{"formula": "CdS (greenockite)", "source": "measured", "density [g/cm³]": 4.8}
{"formula": "La (Im-3m, bcc, high-temperature phase)", "source": "measured", "density [g/cm³]": 6}
{"formula": "KMgF3", "source": "measured", "density [g/cm³]": 3.2}
{"formula": "(NH4)AlSi3O8(H2O)0.5 (buddingtonite, calculated from X-ray cell)", "source": "measured", "density [g/cm³]": 2.4}
{"formula": "H2O (hexagonal ice, X-ray density, 257 K)", "source": "measured", "density [g/cm³]": 0.92}
{"formula": "Ru (hcp, 293 K)", "source": "measured", "density [g/cm³]": 12}
{"formula": "CaCO3 (Pnma, aragonite, Pmcn setting)", "source": "measured", "density [g/cm³]": 2.9}
{"formula": "Sn (β)", "source": "measured", "density [g/cm³]": 7.3}
{"formula": "PuC0.85 (Fm-3m, NaCl type)", "source": "measured", "density [g/cm³]": 13}
{"formula": "C", "source": "measured", "density [g/cm³]": 3.5}
{"formula": "Pb4(SO4)(CO3)2(OH)2 (leadhillite, specific gravity of mineral, 298 K)", "source": "measured", "density [g/cm³]": 6.5}
{"formula": "NiCl2NH4Cl(H2O)6", "source": "measured", "density [g/cm³]": 1.6}